Task: give the experimental result for Si (As-implanted layer, As concentration 1e20 cm-3, not fully activated, approximate, drift).
Answer: electron mobility 70 cm²/(V s)

Task: give the experimental result for AgBr (77 K).
Answer: electron mobility 240 cm²/(V s)

Q: What electron mobility has been measured for GaN (P63mc, wurtzite, intrinsic or unintentionally doped, 300 K)?
A: 1000 cm²/(V s).

Task: give the experimental result for CdS (film, In-doped, cosputtered film, approximate).
Answer: electron mobility 40 cm²/(V s)